Laboratory data

In the laboratory, V3Ga0.9Sn0.1 (beta-W, Debye fit to 119Sn thermal shift; differs from recoil-free-fraction value) shows a Debye temperature of 350 K.

According to lab measurements, Th (cubic, elastic, 0 K) has a Debye temperature of 163.83 K.

According to lab measurements, Ag (fitted where Cm = half of 3R, calorimetric) has a Debye temperature of 215 K.

In the laboratory, Ge (cubic, calorimetric) shows a Debye temperature of 360 K.

In the laboratory, Li (from specific heat at T near half the Debye temperature, calorimetric) shows a Debye temperature of 420 K.

In the laboratory, Ba6Ge25 (type-IX clathrate, calorimetric) shows a Debye temperature of 250 K.

In the laboratory, Fe (bcc) shows a Debye temperature of 467 K.

In the laboratory, Zn (from data between one third of the Debye temperature and the Debye temperature, resistivity) shows a Debye temperature of 175 K.

In the laboratory, Kr (Fm-3m, fcc) shows a Debye temperature of 72 K.

In the laboratory, RbF shows a Debye temperature of 228 K.

In the laboratory, SnSe (elastic) shows a Debye temperature of 141 K.

In the laboratory, FeS2 (high-temperature value from specific heat, calorimetric) shows a Debye temperature of 620 K.

In the laboratory, Ca (for T near half the Debye temperature, calorimetric) shows a Debye temperature of 230 K.

According to lab measurements, Tl (calorimetric, 23 to 301 K) has a Debye temperature of 96 K.

In the laboratory, Al2O3 (corundum, from room-temperature elastic moduli, elastic, 298 K) shows a Debye temperature of 1030 K.

According to lab measurements, Ag (from Bloch-Grüneisen function, resistivity) has a Debye temperature of 200 K.